Laboratory data

| compound | Young's modulus [GPa], experimental |
|---|---|
| W | 430 |
| Cs (bcc, 298 K) | 1.7 |
| BeO (298 K) | 365 |
| Cu (99.9% pure) | 110.32 |